Reported measurements

compound, source, heat of fusion [kJ/mol]
PbSO4, experimental, 40.17
BeBr2, experimental, 9.83
Sm, experimental, 8.36
Co, experimental, 16.3
"AgCl (Fm-3m, rock salt (B1))", experimental, 12.32
SbCl3, experimental, 12.68
BeBr2, experimental, 9.8
Pr, experimental, 6.694
AuZn (β), experimental, 24.62
"In (I4/mmm, A6 (tetragonal))", experimental, 3.27
NaOH, experimental, 7.113
"NaCN (Fm-3m, B1)", experimental, 8.786